Reported measurements

Measurements on CrSi2 (P6222, C40, 298 K) yield a thermal conductivity of 0.071 W/(cm K).

By experiment, one obtains for Ge (76 K) a thermal conductivity of 2.3 W/(cm K).

By experiment, one obtains for Sn (100 K) a thermal conductivity of 0.85 W/(cm K).

By experiment, one obtains for Ta (purity at least 99.9%, 100 K) a thermal conductivity of 0.59 W/(cm K).